According to lab measurements, TlSrLaCuO5 (P4/mmm, approximate maximum value) has a superconducting temperature of 40 K.
In the laboratory, Ba0.7K0.3BiO3 (approximate value) shows a superconducting temperature of 30 K.